Values from experiment

compound	Néel temperature (lab-measured) [K]
Cr (film, 3000 A thick sputtered film)	295
Cr2O3 (rhombohedral)	307